Experiment gives YBa1.5Sr0.5Cu3O7 (nominal composition) a unit cell of c = 11.665 Å.
Experiment gives NH4Fe(SO4)2(H2O)12 (cubic, 298 K) a unit cell of a = 12.318 Å.
Experiments find that CoPt3 (Pm-3m, L1_2) has a unit cell of a = 3.84 Å.
Experiments find that NdFe11Ti (I4/mmm, polycrystal, ThMn12 type, melt-spun at 30 m/s) has a unit cell of a = 8.555 Å, c = 4.806 Å.